Measured properties

composition	diffusion prefactor D0 (experimental) [cm²/s]
KI (for H2O, 453 to 873 K)	0.48
Fe (Fm-3m, fcc, interstitial diffusion, for C)	0.23
Si (intrinsic, neutral plus positive vacancy terms, for Al)	1530
Au0.495Cd0.505 (for Cd, 713 to 823 K)	0.22
TiSi2 (for As, 823 to 1073 K)	5.1e-06
C (graphite, for C, 2270 to 2620 K)	10
KAlSi3O8 (orthoclase, for Sr, 1073 to 1143 K)	0.0006
Fe (γ, for N, 1273 to 1475 K)	0.91
Si (amorphous, film, hydrogenated amorphous silicon (a-Si:H), undoped, for H, 573 to 723 K)	0.0117
KAlSi3O8 (adularia, for O, 673 to 973 K)	5.3e-07
Ni (chemical diffusion, 0-5 at.% W, for W, 1373 to 1573 K)	0.86
Ag0.65Au0.35 (for Ag, 903 to 1283 K)	0.23
Pb (dilute, for Cu)	0.0079
Ge (for Ni)	0.8
Nb0.46U0.54 (interdiffusion, for Nb-U, 1348 to 1573 K)	0.45
Fe0.936Cr0.064 (for Cr, 1073 to 1673 K)	1.21